Experimental results

composition	formation enthalpy (experimental) [kJ/mol]
Mg2SiO4 (orthorhombic, 298 K)	-2170
Ba(BrO3)2(H2O) (monoclinic)	-1000
P4O6 (phosphorus reference state is red, 298 K)	-1590
IrO2 (298.15 K)	-243
PtI4	-82
TiN (fcc metal lattice, 298 K)	-338
ThOF2 (298 K)	-1660
UO2	-1040
NaCl (298 K)	-411
Co(NH3)6Br3	-1050
Ni(IO3)2 (298 K)	-489
CaSiO3 (wollastonite, assessed for consistency with phase equilibria, 298 K)	-1630
Ca(NO3)2(H2O)2 (298 K)	-1540
Na0.53WO3	-973
SnI2(NH3)2	-378
LaCl3 (298 K)	-1070
Mo9O26	-6530
TiNi (298 K)	-67
USi2 (tetragonal, 298 K)	-130
CaSeO3(H2O) (298 K)	-1320
LiCl	-409
Ti3O5 (298 K)	-2460
InSb	-33
CoGa (Pm-3m, B2)	-71